Values from experiment

## PbZr0.9Ti0.1O3 (film, epitaxial, (111) oriented, on Pt/sapphire)
Lab-measured results
static permittivity: 350

## PrBa2SbO6 (Fm-3m, at 1 MHz)
Lab-measured results
static permittivity: 14.21